{"formula": "Ag (Fm-3m, fcc, heat of atomization at 298 K, 298 K)", "source": "experimental", "cohesive energy [kJ/mol]": 290}